## V5S8
Experimental results
monoclinic angle β: 92 °

## Gd2(OH)4SO4 (powder)
Experimental results
monoclinic angle β: 99 °

## CdCr2Se4 (monoclinic, defect-NiAs related, high-pressure phase retained at ambient pressure)
Experimental results
monoclinic angle β: 91 °

## K2Se2MoO8(H2O)3
Experimental results
monoclinic angle β: 112 °

## CuTe2I (CuTe2Cl type)
Experimental results
monoclinic angle β: 135 °

## Ge6Pt4Y3
Experimental results
monoclinic angle β: 99 °

## SrCrO4 (monazite type)
Experimental results
monoclinic angle β: 103 °

## RhSb2 (CoSb2 type)
Experimental results
monoclinic angle β: 117 °

## NaNiO2
Experimental results
monoclinic angle β: 110 °

## Mn2(SeO3)3(H2O)3
Experimental results
monoclinic angle β: 93 °

## Pm2O3 (B-form (monoclinic))
Experimental results
monoclinic angle β: 100 °

## La4Si2O7N2
Experimental results
monoclinic angle β: 110 °

## (UO2)(SeO3)
Experimental results
monoclinic angle β: 93 °

## Nd3Fe27V2 (Nd3(Fe,Ti)29 type)
Experimental results
monoclinic angle β: 97 °

## HTiF5(H2O)
Experimental results
monoclinic angle β: 116 °

## Ca0.68Mn0.44Mg0.88Si2O6 (manganoan diopside (clinopyroxene))
Experimental results
monoclinic angle β: 106 °

## Al2Si4O10(OH)2 (pyrophyllite, 2M1 mica type)
Experimental results
monoclinic angle β: 100 °

## SnPS2.86Se0.14 (monoclinic)
Experimental results
monoclinic angle β: 91 °

## MgSmSi2O5N (diopside type pyroxene)
Experimental results
monoclinic angle β: 106 °

## FeSiO3 (clinoferrosilite, 298 K)
Experimental results
monoclinic angle β: 108 °

## MnCl2(H2O)2
Experimental results
monoclinic angle β: 98 °

## MgAl2(SO4)4(H2O)22 (pickeringite)
Experimental results
monoclinic angle β: 95 °

## Th(OH)2CrO4(H2O)
Experimental results
monoclinic angle β: 114 °

## Ag0.5V0.5PS3
Experimental results
monoclinic angle β: 107 °

## Ti(HPO4)2(H2O) (α-ZrP type, monoclinic)
Experimental results
monoclinic angle β: 110 °

## Y(OH)3
Experimental results
monoclinic angle β: 98 °

## OsBiSe (arsenopyrite type, 298 K)
Experimental results
monoclinic angle β: 114 °

## Hg3S2ClI (monoclinic)
Experimental results
monoclinic angle β: 130 °

## Ho4Si2O7N2
Experimental results
monoclinic angle β: 111 °

## CaBe(PO4)(OH) (hydroxylherderite)
Experimental results
monoclinic angle β: 90 °

## CsB2H5O6 (P21/c setting, 298 K)
Experimental results
monoclinic angle β: 92 °

## Mn0.26Cr0.74I2 (CrI2(I) type, monoclinic)
Experimental results
monoclinic angle β: 114 °